{"formula": "Si (doped with 1e20 P atoms/cm3, for Co, 973 K)", "source": "measured", "solid solubility [per cm³]": 2e+15}
{"formula": "Ge (for Be, 1073 K)", "source": "measured", "solid solubility [per cm³]": 1e+16}
{"formula": "Si (approximate, at predeposition temperature, for P, 1123 to 1173 K)", "source": "measured", "solid solubility [per cm³]": 5e+20}
{"formula": "Si (maximum equilibrium (retrograde) solubility, for In)", "source": "measured", "solid solubility [per cm³]": 8e+17}
{"formula": "CdTe (surface concentration, Cd pressure not controlled, for In, 1173 K)", "source": "measured", "solid solubility [per cm³]": 1.6e+19}
{"formula": "SiC (film, (000-1) face, epitaxial growth on (000-1) face, for Ga, 2573 K)", "source": "measured", "solid solubility [per cm³]": 7e+18}
{"formula": "CdTe (maximum, excess Te nonstoichiometry, for Te, 1153 K)", "source": "measured", "solid solubility [per cm³]": 4e+18}
{"formula": "Si (maximum, for Co)", "source": "measured", "solid solubility [per cm³]": 2.4e+16}
{"formula": "LiNbO3 (surface concentration, x-cut, for Yb, 1273 K)", "source": "measured", "solid solubility [per cm³]": 1.32e+20}
{"formula": "Si (intrinsic at diffusion temperature, for Cu, 1173 K)", "source": "measured", "solid solubility [per cm³]": 1.9e+17}
{"formula": "SiO2 (amorphous, counted as P2O5 units, for P2O5, 1373 K)", "source": "measured", "solid solubility [per cm³]": 2.5e+18}
{"formula": "SiC (maximum, for Al)", "source": "measured", "solid solubility [per cm³]": 1.1e+21}